Reported measurements

CoS (powder, described as amorphous powder) | lab-measured | density 5.45 g/cm³
Ag0.597Pd0.403 (40 wt% Pd) | lab-measured | density 11.1 g/cm³
CO2 (solid, dry ice) | lab-measured | density 1.563 g/cm³
Ca2Al2Si3O10(OH)2 (prehnite) | lab-measured | density 2.93 g/cm³